{"formula": "ZnGa2Te4 (298 K)", "source": "experimental", "unit cell": "a = 5.937 Å, c = 11.87 Å"}
{"formula": "Ba (Im-3m, α, bcc, 298 K)", "source": "experimental", "unit cell": "a = 5.023 Å"}
{"formula": "ThSe2 (powder, PbCl2 type)", "source": "experimental", "unit cell": "a = 4.42 Å, b = 7.61 Å, c = 9.07 Å"}
{"formula": "ZnGa2S4 (structure assignment uncertain, 298 K)", "source": "experimental", "unit cell": "a = 5.274 Å, c = 10.44 Å"}
{"formula": "Cu0.9381In0.0619 (303 K)", "source": "experimental", "unit cell": "a = 3.673 Å"}
{"formula": "GeI2 (hexagonal)", "source": "experimental", "unit cell": "c = 6.803 Å"}
{"formula": "Ni(UO2)2(VO4)2(H2O)4", "source": "experimental", "unit cell": "a = 10.6 Å, b = 8.25 Å, c = 15.12 Å"}
{"formula": "TiFe0.81Cr0.13Ni0.06 (polycrystal, body-centred cubic, as-cast arc-melted alloy)", "source": "experimental", "unit cell": "a = 2.999 Å"}
{"formula": "Ce2Si2O7 (powder, type G (pseudo-orthorhombic, P21/n))", "source": "experimental", "unit cell": "a = 5.401 Å, b = 8.722 Å, c = 13.056 Å"}
{"formula": "LaSr2MnCrO7 (I4/mmm, Ruddlesden-Popper type)", "source": "experimental", "unit cell": "a = 3.853 Å, c = 20.071 Å"}
{"formula": "Ba2ZnS3 (orthorhombic)", "source": "experimental", "unit cell": "c = 4.21 Å"}
{"formula": "TmBr3 (R-3, FeCl3 type)", "source": "experimental", "unit cell": "a = 7.002 Å, c = 19.111 Å"}